Ge (approximate, prefactor of T^-3/2 law at 300 K, drift, 300 K) by measurement -> hole mobility 1800 cm²/(V s)
CuGaSe2 (1e+17 carriers per cm³, p-type) by measurement -> hole mobility 40 cm²/(V s)